Measured properties

composition & method & resistivity [μΩ cm] \\
\hline
Zr25Nb60Si15 (amorphous) & experiment & 220 \\
Cu (ETP copper, 293 K) & experiment & 1.8 \\
Cu0.140Ni0.860 (polycrystal, 273 K) & experiment & 22 \\
Cu (thermocouple wire, rounded value) & experiment & 2 \\
Fe (conductivity, high purity, 300 K) & experiment & 10 \\
Mo (273 to 373 K) & experiment & 5.5 \\
Ti3AlC2 (312 MAX phase, 300 K) & experiment & 35.3 \\
Cu0.626Pd0.374 (300 K) & experiment & 27.86 \\
Sm (residual resistivity subtracted, 80 K) & experiment & 52 \\
Sm (rhombohedral, 293 K) & experiment & 105 \\
Co (residual resistivity subtracted, 80 K) & experiment & 0.54 \\
Ti (pure titanium, 293 K) & experiment & 42 \\
Pt (ideal resistivity, 150 K) & experiment & 4.78 \\
Ni (99.94% pure, 293 K) & experiment & 6.84 \\
Mg0.955Al0.045 (polycrystal, 350 K) & experiment & 14.3 \\
La1.85Sr0.15CuO4 (film, 90 nm thick (001) film, in the basal plane, 250 K) & experiment & 300 \\